Reported measurements

formula, source, activation energy of diffusion [kcal/mol]
"Zr (Im-3m, polycrystal, β, first of two Arrhenius terms, for Ce, 1153 to 1873 K)", measured, 41.4